[lab-measured] TlBa2CaCu2O6.5 (P4/mmm, tetragonal, basic cell of weakly modulated structure, oxygen content nominal): unit cell = a = 3.87 Å, c = 12.9 Å
[lab-measured] CaMn2(BeSiO4)3 (trimerite): unit cell = a = 8.1 Å, b = 7.61 Å, c = 14.06 Å
[lab-measured] (NH4)2SrFe(NO2)6 (J2_1 or related type, cubic): unit cell = a = 10.36 Å
[lab-measured] NH4NO3 (G0_9, 357 to 398 K): unit cell = a = 5.75 Å
[lab-measured] Fe1.8Cr1.2O4 (Fd-3m, powder, spinel, crystallite size 78 nm): unit cell = a = 8.4 Å
[lab-measured] SrB2Si2O8 (powder, pekovite, 298 K): unit cell = a = 8.16 Å, b = 7.92 Å, c = 8.92 Å
[lab-measured] Na2Fe(OH)(SO4)2(H2O)3 (sideronatrite): unit cell = a = 7.29 Å, b = 20.56 Å, c = 7.17 Å
[lab-measured] YBa2Cu3O7 (oxygen content 7-x): unit cell = a = 3.82 Å, b = 3.89 Å